| formula | optical gap [eV], lab-measured |
|---|---|
| Si (amorphous, film, hydrogenated, optical absorption) | 1.72 |
| InGaZnO4 (amorphous, film, pulsed laser deposited film, approximate) | 3.0 |